Values from experiment

Researchers measured LiNbO3 (at 633 nm, r22, clamped, modulation 1 MHz to 1 THz) and found that its Pockels coefficient is 3.4 pm/V.
When LiTaO3 (r51, 298 K) is measured, the Pockels coefficient is 20 pm/V.
Researchers measured LiTaO3 (at 3391.3 nm, r33, unclamped, 298 K) and found that its Pockels coefficient is 27 pm/V.
When Sr0.6Ba0.4Nb2O6 (P4bm, tetragonal tungsten bronze, r42) is measured, the Pockels coefficient is 30 pm/V.